Experimental results

GaAs (amorphous, film, at 1000 nm, rf sputtered, unhydrogenated, Ga excess, approximate) by measurement -> refractive index 3.2
MgSO4(H2O)7 (at 486.1 nm, epsomite, least principal value) by measurement -> refractive index 1.4374
Mg5Ca(CO3)(PO4)3(OH) (P-1, at 589 nm, heneuite, least principal value) by measurement -> refractive index 1.586
Ca2Fe2Si5O14(OH) (at 589 nm, babingtonite, greatest principal value) by measurement -> refractive index 1.752
Mn4AsO4(OH)5 (at 589 nm, least principal value) by measurement -> refractive index 1.75
Zn0.84Mg0.16SO4(H2O)4 (at 589 nm, boyleite, middle principal value) by measurement -> refractive index 1.531
KAlSi3O8 (at 589 nm, sanidine, middle principal value) by measurement -> refractive index 1.526
Ca8Al4(Al4Si5)O12(OH)36(H2O)10 (P21/m, at 589 nm, vertumnite, middle principal value) by measurement -> refractive index 1.535
Ba3La(NbO4)3 (at 589 nm, middle principal value) by measurement -> refractive index 2.27
YVO4 (Nd-doped, in the basal plane) by measurement -> refractive index 1.958
Mg2Si2O6 (P21/c, at 589 nm, clinoenstatite, least principal value) by measurement -> refractive index 1.651
Be(OH)2 (P21, at 589 nm, clinobehoite, least principal value) by measurement -> refractive index 1.539
BaTiO3 (at 633 nm, interpolated in wavelength from measured data, in the basal plane, 298 K) by measurement -> refractive index 2.404
(NH4)3H(SO4)2 (at 589 nm, least principal value) by measurement -> refractive index 1.496
Mg3(PO4)2(H2O)22 (at 589 nm, least principal value) by measurement -> refractive index 1.461
K2Fe(SO4)2(H2O)6 (at 589 nm, least principal value) by measurement -> refractive index 1.4759
LiNbO3 (at 450 nm, in the basal plane) by measurement -> refractive index 2.381
KF (at 589 nm) by measurement -> refractive index 1.362
SiO2 (at 486.1 nm, quartz, relative to air, along c, 298 K) by measurement -> refractive index 1.5589
Si (amorphous, film, annealed; zero-frequency limit, electronic part only, 298 K) by measurement -> refractive index 3.5
HIO3 (at 1500 nm, α, middle principal value, 293 K) by measurement -> refractive index 1.9157
Li2SO4 (single value listed) by measurement -> refractive index 1.465
CaFeSi2O6 (C2/c, at 589 nm, hedenbergite, synthetic end-member, least principal value) by measurement -> refractive index 1.732
NaCaAlF6(H2O) (at 589 nm, pachnolite, least principal value) by measurement -> refractive index 1.411
Gd2O3 (film, at 1600 nm) by measurement -> refractive index 1.9
KGaOCO3(H2O) (at 589 nm, least principal value) by measurement -> refractive index 1.565
NH4H2PO4 (at 589 nm, tetragonal, least principal value) by measurement -> refractive index 1.479
SiO2 (at 589 nm, tridymite, mean index) by measurement -> refractive index 1.47
SnO2 (P42/mnm, rutile, approximate) by measurement -> refractive index 2
Al2SiO4F2 (at 589 nm, topaz, natural topaz from greisen, greatest principal value) by measurement -> refractive index 1.619
SiO2 (C2/c, at 589 nm, coesite, middle principal value) by measurement -> refractive index 1.596
ZnCO3 (R-3c, at 589 nm, smithsonite, along c) by measurement -> refractive index 1.623